Reported measurements

| compound | density [g/cm³], experimental |
|---|---|
| Cr3Ga4 (C2/m, Fe3Ga4 type, monoclinic) | 7.01 |